Experiment gives BrO2 (solid, 298 K) a formation enthalpy of 49 kJ/mol.
Experiment gives VI2 (298 K) a formation enthalpy of -262 kJ/mol.
Experiments find that Na3AlF6 (cryolite, 298 K) has a formation enthalpy of -3305 kJ/mol.
Experiments find that SnS has a formation enthalpy of -105 kJ/mol.
Experiments find that ThN (cubic, 298 K) has a formation enthalpy of -378.7 kJ/mol.
Experiments find that HgS (298 K) has a formation enthalpy of -58.99 kJ/mol.
Experiments find that La2Te4O11 (298.15 K) has a formation enthalpy of -3116.5 kJ/mol.
Experiments find that NbC (Fm-3m, NaCl-type) has a formation enthalpy of -140 kJ/mol.
Experiments find that In2O3 has a formation enthalpy of -923 kJ/mol.
Experiments find that MoSi2 (tetragonal) has a formation enthalpy of -131.9 kJ/mol.
Experiments find that CdSe (α (hexagonal), 298 K) has a formation enthalpy of -136 kJ/mol.
Experiments find that SrC2 (298 K) has a formation enthalpy of -75 kJ/mol.